Values from experiment

composition	microindentation hardness (measured) [kgf/mm²]
NiAs2 (pararammelsbergite, natural mineral, mean value)	772
TiSi2 (load 50 g)	892
C (Fd-3m, diamond, CVD)	8300
MoB (tetragonal)	1570